Values from experiment

formula, source, effective paramagnetic moment [μB]
"NaCrS2 (for Cr, 190 to 293 K)", measured, 3.6
MnTe2 (for Mn), measured, 5.84
Er2(SO4)3(H2O)8 (for Er), measured, 9
"K2PbCo(NO2)6 (low-spin octahedral Co(II), for Co)", measured, 1.8
"TmAgSe2 (polycrystal, ErAgSe2 type, Curie-Weiss fit 40-300 K, for Tm)", measured, 7.53
"Ho3Co11B4 (Co contribution, for Co)", measured, 2.54
"DyAl2 (Fd-3m, C15, for Dy)", measured, 10.7
Nd2Se3 (for Nd), measured, 3.58
"Cr0.983Co0.017 (Curie-Weiss fit after subtracting Cr matrix susceptibility, for Co, 304 to 425 K)", measured, 3.6
"LaAlO3 (perovskite, dilute V on Al site, extrapolated to zero V content, for V)", measured, 2.8
"CuF2(H2O)2 (for Cu, 300 K)", measured, 1.94
"Ni (paramagnetic state above Tc, for Ni)", measured, 1.62
"TbAs (Fm-3m, NaCl type, for Tb)", measured, 9.65
"(NH4)2Fe(SO4)2(H2O)6 (high spin, for Fe, 300 K)", measured, 5.5
CeRh2Ge2 (for Ce), measured, 2.43
"Yb2S3 (for Yb, 298 K)", measured, 4.13
"K3W2Cl9 (W-W bonded dimer, nearly diamagnetic, for W, 300 K)", measured, 0.47
"Nd2Ir2O7 (pyrochlore, for Nd)", measured, 2.8
"Ce2O3 (hexagonal, for Ce)", measured, 2.56
"Tb (apparent moment at ordinary temperatures, for Tb)", measured, 9.77
"CeB6 (for Ce, 80 to 300 K)", measured, 2.49
EuB6 (for Eu), measured, 8.1
K2MnCl6 (for Mn), measured, 3.89
"HoPdSn (Pnma, TiNiSi type, for Ho)", measured, 11.07